AgMo6Te6 (C2/m, shortest, intrachain, for Mo-Te) | experimental | bond length 2.772 Å
K3(WOS3)Cl (average W-S bond in WOS3 anion, for W-S) | experimental | bond length 2.2 Å
Th2N2Bi (I4/mmm, U2N2Sb type, body-centered tetragonal, for Th-N) | experimental | bond length 2.41 Å
La2O3 (P-3m1, for La-O) | experimental | bond length 2.3711 Å
Pb (cubic close-packed, for Pb-Pb) | experimental | bond length 3.49 Å
Pd2Si (for Pd-Si) | experimental | bond length 2.42 Å
Zr (P63/mmc, hexagonal, shorter of two neighbour distances, for Zr-Zr) | experimental | bond length 3.18 Å
YSe (Fm-3m, NaCl type (B1), for Y-Se) | experimental | bond length 2.879 Å
Cu (for Cu-Cu, 298 K) | experimental | bond length 2.556 Å
Cu2FeSnS4 (I-42m, for Cu-S) | experimental | bond length 2.31 Å
MnS (Fm-3m, rock-salt, for Mn-S) | experimental | bond length 2.59 Å
LiCl (Fm-3m, rock-salt, for Li-Cl) | experimental | bond length 2.56 Å
P4S7 (for P-P) | experimental | bond length 2.35 Å
NaHSeO4 (Se-OH, O is H donor and metal-coordinated, for Se-O) | experimental | bond length 1.726 Å
Rb2Cr2O7 (C2/c, bridging O, preliminary data, for Cr-O) | experimental | bond length 1.82 Å
SnAs (Fm-3m, NaCl type, for Sn-As) | experimental | bond length 2.84 Å
ZnS (sphalerite, for Zn-S) | experimental | bond length 2.36 Å
Se (α, for Se-Se) | experimental | bond length 2.374 Å
Tl4S3 (Tl(III)-S in tetrahedral chains, for Tl-S) | experimental | bond length 2.54 Å
Tl2Ba2CaCu2O8 (I4/mmm, tetragonal Tl-2212, for Ba-O, 298 K) | experimental | bond length 2.788 Å
Fe0.4Mo6S8Sn (R-3, Chevrel phase, shorter of two distances, for Mo-Mo) | experimental | bond length 2.66 Å
CaMnBr4(H2O)8 (C2/m, for Ca-Br) | experimental | bond length 3.073 Å
SmFeO3 (Pnma, shortest of three Fe-O distances, for Fe-O) | experimental | bond length 2.001 Å
YBa2Cu3O6.64 (Pmmm, orthorhombic, Y-O(3) bond, for Y-O) | experimental | bond length 2.38 Å